Values from experiment

Experiment gives MoC a work function of 3.8 eV. Experiments find that W ((110) face) has a work function of 5.5 eV. Experiment gives CrB2 (1700 to 1900 K) a work function of 3.4 eV. Experiment gives Ba3Y4O9 (thermionic, 1300 K) a work function of 2.6 eV. Experiment gives Ir (polycrystal, 1300 to 2100 K) a work function of 5.3 eV. Experiment gives EuB6 ((100) face, effective work function, zero-field, activated at 1923 K, 1873 K) a work function of 4.3 eV. Experiment gives Ni ((110) face) a work function of 4.7 eV. Experiments find that Si ((110) face, clean reconstructed surface) has a work function of 4.7 eV. Experiments find that Ge (film, deposited at 77 K, unannealed) has a work function of 5 eV. Experiment gives Pb a work function of 3.8 eV. Experiments find that Si has a work function of 4.4 eV. Experiments find that Cu has a work function of 4.5 eV. Experiments find that TbB6 (thermionic) has a work function of 3.3 eV. Experiment gives CdS a work function of 4.7 eV. Experiment gives Pr2O3 (thermionic) a work function of 2.8 eV. Experiments find that Ir (Fm-3m, (110) face, fcc) has a work function of 4.8 eV.